{"formula": "ScPO4(H2O)2 (kolbeckite)", "source": "experimental", "unit cell": "a = 8.92 Å, b = 10.22 Å, c = 5.44 Å"}
{"formula": "Pr (hexagonal ABAC, 298 K)", "source": "experimental", "unit cell": "a = 3.67 Å"}
{"formula": "ErBiTe3 (R-3m, Bi2Te2S type)", "source": "experimental", "unit cell": "a = 4.12 Å, c = 31.1 Å"}
{"formula": "Pr2LiGe6", "source": "experimental", "unit cell": "a = 4.127 Å, b = 21.052 Å, c = 4.346 Å"}